Values from experiment

Experiment gives SiO2 (coesite, 298 K) an elastic constant C44 of 68 GPa.
Experiments find that KCl (Fm-3m, rock salt) has an elastic constant C44 of 6.4 GPa.
Experiments find that GaAs (F-43m, zincblende, adiabatic, 298 K) has an elastic constant C44 of 60 GPa.
Experiments find that GaAs (F-43m, zincblende) has an elastic constant C44 of 60 GPa.
Experiment gives Sr4KLiNb10O30 (tetragonal, 293 K) an elastic constant C44 of 62 GPa.
Experiment gives NaF (Fm-3m, NaCl structure, adiabatic, 4.2 K) an elastic constant C44 of 29 GPa.
Experiment gives Al2O3 (trigonal (-3m)) an elastic constant C44 of 147 GPa.
Experiments find that BaTiO3 (ceramic, poled ceramic, 3 along poling axis) has an elastic constant C44 of 44 GPa.